Laboratory data

Ni3Al was studied experimentally, and its melting point equals 1400 °C.
Na6Co(SO4)4 (incongruent) was studied experimentally, and its melting point equals 425 °C.
As measured, Sc2Zr2O7 is found to have a melting point of 2700 °C.
K3TaF8 was studied experimentally, and its melting point equals 780 °C.
SO3 (β) was studied experimentally, and its melting point equals 32.3 °C.
NaCN (cubic) was studied experimentally, and its melting point equals 563.7 °C.
As measured, SiO2 (β-quartz) is found to have a melting point of 1550 °C.
ZrCl4 was studied experimentally, and its melting point equals 438 °C.